Measured properties

- WSi2 (film, hexagonal, from temperature dependence of resistivity, resistivity versus temperature): band gap (measured) 0.4 eV
- CuGaSe2 (thermal gap, 300 K): band gap (measured) 1.7 eV
- AgGaS2 (I-42d, chalcopyrite): band gap (measured) 2.64 eV
- ZnTiO3: band gap (measured) 3.1 eV
- BiTaO4: band gap (measured) 2.6 eV
- GaSb (cubic, direct, 4.2 K): band gap (measured) 0.81 eV
- ZnP2 (monoclinic, exciton series B limit, E parallel b, exciton transmission spectra, along b, 4.2 K): band gap (measured) 1.6 eV
- CdSe (direct): band gap (measured) 1.83 eV
- ZnS (cubic, 298 K): band gap (measured) 3.68 eV
- Be0.1Zn0.9O (wurtzite): band gap (measured) 3.53 eV
- TiO2 (P42/mnm, rutile, approximate, stoichiometric): band gap (measured) 3.0 eV
- Rb4Ta6O17 (Ni-loaded photocatalyst): band gap (measured) 4.1 eV
- GaN (P63mc, wurtzite, 0 K): band gap (measured) 3.48 eV
- InSb (direct, 77 K): band gap (measured) 0.23 eV
- Hg0.784Cd0.216Te (300 K): band gap (measured) 0.19 eV
- BiOI (P4/nmm, matlockite, indirect): band gap (measured) 1.74 eV
- TiO2 (P42/mnm, rutile, approximate): band gap (measured) 3.05 eV
- Cd0.9Zn0.1Te: band gap (measured) 1.57 eV
- AgInSe2 (direct, photoemission, 300 K): band gap (measured) 1.3 eV
- TlBr (Pm-3m, CsCl structure, indirect, X6+ to R6-, 4.2 K): band gap (measured) 2.66 eV
- AlN (film, 4H, approximate value, epitaxial layer on 4H-SiC, reflectance spectra, 298 K): band gap (measured) 5.9 eV
- Mg2Si: band gap (measured) 0.78 eV
- GaAs (direct, substrate, photoreflectance, 77 K): band gap (measured) 1.5 eV
- InAs (extrapolated to 0 K, 0 K): band gap (measured) 0.42 eV